formula, source, monoclinic angle β [°]
Mg12Si4O19(OH)2 (phase B), measured, 104
Ba3SnBi6Se13 (monoclinic), measured, 91
Na2Th(SO4)3(H2O)6, measured, 92
Fe3(PO4)2(OH)2(H2O)4 (whitmoreite), measured, 94